{"formula": "Mo6Se8 (rhombohedral Chevrel phase)", "source": "measured", "superconducting temperature [K]": 6.3}
{"formula": "MoRh2 (ε, hexagonal)", "source": "measured", "superconducting temperature [K]": 1.97}
{"formula": "HgBa2Ca2Cu3O8 (polycrystal, Hg1223, onset, mixed-phase sample)", "source": "measured", "superconducting temperature [K]": 133}
{"formula": "Ti45Nb40Si10B5 (amorphous)", "source": "measured", "superconducting temperature [K]": 5.5}
{"formula": "W", "source": "measured", "superconducting temperature [K]": 0.0154}
{"formula": "Tl0.5Pb0.5Sr2Ca0.8Y0.2Cu2O7 (Tl1212)", "source": "measured", "superconducting temperature [K]": 108}
{"formula": "FeSe (β, anti-PbO type, approximate)", "source": "measured", "superconducting temperature [K]": 9}
{"formula": "Ba2ErCu3O7", "source": "measured", "superconducting temperature [K]": 90}
{"formula": "Ti0.2Zr0.2Nb0.2Hf0.2Ta0.2C (Fm-3m, NaCl type)", "source": "measured", "superconducting temperature [K]": 2.35}
{"formula": "CoLa3 (Pnma, D0_20)", "source": "measured", "superconducting temperature [K]": 4.01}
{"formula": "Nb0.167Mo0.167Re0.167Ru0.167Ir0.167Pt0.167 (hcp)", "source": "measured", "superconducting temperature [K]": 2.84}
{"formula": "V3Sn (Pm-3n, A15)", "source": "measured", "superconducting temperature [K]": 7}